What is the bandgap of plutonium beryllide (PuBe₁₃)? It has none, as it is a metal.

Nb₂Pt is metallic, so its bandgap is 0 eV.